Experiments find that Pb (polycrystal, cubic) has a superconducting temperature of 7.2 K. Experiments find that C (Fd-3m, diamond, heavily boron-doped) has a superconducting temperature of 11 K. Experiments find that Nb2.8Ge (Pm-3n, film, A-15, onset, transition ends at 19.8 K) has a superconducting temperature of 21 K. Experiment gives BiPd0.45Pt0.55 (P63/mmc, B8_1 (NiAs type)) a superconducting temperature of 3.7 K. Experiments find that Nb (film, 2300 A thick, resistance ratio 2.3) has a superconducting temperature of 9.3 K. Experiments find that LuNi2B2C (I4/mmm, LuNi2B2C type) has a superconducting temperature of 16 K. Experiments find that V2Zr0.95Nb0.05 (C15 at room temperature, structurally transformed on cooling) has a superconducting temperature of 7.7 K. Experiment gives La (P63/mmc, α, double close-packed hexagonal) a superconducting temperature of 5.1 K. Experiment gives CuBa2Ca3Cu4O10 (Cu-1234, synthesised under high pressure, oxygen excess O10+delta) a superconducting temperature of 117 K. Experiments find that Mo2B has a superconducting temperature of 5.8 K. Experiment gives FeS (polycrystal, tetragonal) a superconducting temperature of 4.3 K. Experiment gives Nb3Au a superconducting temperature of 12 K. Experiment gives Na2Cs0.88C60 (Pa-3) a superconducting temperature of 8.3 K. Experiment gives Hg0.9W0.1Ba2CuO4.2 a superconducting temperature of 83 K. Experiments find that HgBa2CuO4.01 (oxygen excess about 0.01) has a superconducting temperature of 59 K. Experiments find that Nb0.993O0.007 has a superconducting temperature of 8.8 K.